Measurements on UF4(H2O)2.5 (orthorhombic, 298.15 K) yield a formation enthalpy of -2670 kJ/mol. Measurements on LiI (cubic) yield a formation enthalpy of -271 kJ/mol.